Experimental results

compound & method & Curie temperature [K] \\
\hline
Ni2MnGa0.975Fe0.025 & experiment & 383 \\
La0.6Pb0.4MnO3 & experiment & 337 \\
Nd0.5Sr0.5CoO3 (R-3c, rhombohedral perovskite) & experiment & 226 \\
Tb5Si2Ge2 (monoclinic (M)) & experiment & 110 \\